Values from experiment

Task: give the experimental result for GaAs ((110) face, n-type, in situ UHV-prepared contact, with Cr).
Answer: Schottky barrier for electrons 0.67 eV

Q: What Schottky barrier for electrons has been measured for GaAs (n-type, highest reported value, with Ca, 300 K)?
A: 0.56 eV.

Task: give the experimental result for ZnO ((0001) face, Zn-terminated, n-type, with Ir).
Answer: Schottky barrier for electrons 0.54 eV

Task: give the experimental result for SiO2 (amorphous, film, metal Fermi level to SiO2 conduction band edge, with Au).
Answer: Schottky barrier for electrons 4.1 eV